| compound | magnetic order, measured |
|---|---|
| NaNiF3 (perovskite, G-type, canted, weak ferromagnetism) | antiferromagnetic |
| LaMn7O12 (AA'3B4O12 perovskite) | antiferromagnetic |
| Mn (γ (face-centred tetragonal), extrapolated from Mn-Cu alloys) | antiferromagnetic |
| Mn4.85Fe0.15Ge3 (P63/mcm, polycrystal, D8_8 type) | ferromagnetic |
| Ni2MnGa0.88Cu0.12 (martensite, low-temperature martensite phase, below about 340 K) | ferromagnetic |
| CeMg2 (Fd-3m, MgCu2 type) | ferromagnetic |
| Pr (Fm-3m, fcc) | ferromagnetic |
| Zn0.98Mn0.02O (P63mc, polycrystal, wurtzite, sintered at 500 C; no ferromagnetism if processed above 700 C, 300 K) | ferromagnetic |
| CrSe | antiferromagnetic |
| MnTe2 (type AF1 ordering) | antiferromagnetic |
| V2O3 (low-temperature insulating) | antiferromagnetic |
| FeGe (B35) | antiferromagnetic |
| CuFe2O4 (film, cubic spinel, as-sputtered in Ar, 298 K) | ferrimagnetic |
| EuO | ferromagnetic |
| CeCoGe2.2Si0.8 (I4mm, polycrystal, BaNiSn3 type) | antiferromagnetic |
| KMnF3 (canted, weak ferromagnetism below 81.5 K) | antiferromagnetic |
| Mn0.9Li0.1Se (strong parasitic ferromagnetism; ferromagnetic at higher temperatures, between T1 and TC) | antiferromagnetic |
| CoSO4 (Pnma, β) | antiferromagnetic |
| BiFeO3 (G-type with incommensurate spin cycloid) | antiferromagnetic |
| MnS2 (Pa-3, pyrite, fcc type 3) | antiferromagnetic |
| LuNiO3 | antiferromagnetic |
| DyMo6S8 (Chevrel phase) | antiferromagnetic |
| CrSe (hexagonal, NiAs-related) | antiferromagnetic |
| GaFeO3 (orthorhombic, with Ga/Fe cation site disorder) | ferrimagnetic |
| Nd2CuO4 (non-collinear, Cu sublattice) | antiferromagnetic |
| TmRh2Si2 | antiferromagnetic |
| SmZn (Pm-3m, CsCl type) | ferromagnetic |
| UCoGe (weak itinerant ferromagnet) | ferromagnetic |
| Mn2SnO4 (spinel) | ferrimagnetic |
| ZnFe2O4 (polycrystal, microcrystalline, below 10 K) | antiferromagnetic |
| RbMnF4(H2O) (canted, weak ferromagnetic component) | antiferromagnetic |
| UCu5 | antiferromagnetic |